Experimental results

[measured] KNO3: melting point = 337 °C
[measured] Ag2I(NO3): melting point = 109 °C
[measured] HfN: melting point = 3385 °C
[measured] Ni3Si (incongruent, peritectic): melting point = 1165 °C
[measured] K2NbCl4 (β): melting point = 695 °C
[measured] Bi2O3 (Fm-3m, δ, approximate): melting point = 825 °C
[measured] Zr (commercially pure (unalloyed reactor grade and grade 702)): melting point = 1852 °C
[measured] UO2 (Fm-3m, fluorite, approximate): melting point = 2805 °C